Pd (for H, 473 to 973 K) | experimental | activation energy of diffusion 5.6 kcal/mol
CuZn (β-brass, effective value, partly ordered, long-range order 0.48-0.79, for Zn, 649 to 723 K) | experimental | activation energy of diffusion 44 kcal/mol